Experiments find that Si (diamond) has a band gap of 1.17 eV. Experiment gives ZnIn2S4 (cathodoluminescence, 80 K) a band gap of 2.96 eV. Experiments find that Si (crystalline silicon absorber layer) has a band gap of 1.1 eV. Experiment gives In6Se7 (monoclinic, indirect) a band gap of 0.34 eV. Experiment gives Cd6V2Se5O21 (monoclinic) a band gap of 2.14 eV. Experiments find that BaSe (indirect, X-Γ, 2 K) has a band gap of 3.42 eV. Experiment gives AlSb (0 K) a band gap of 1.68 eV. Experiments find that ZnS (P63mc, wurtzite, direct, 298 K) has a band gap of 3.77 eV.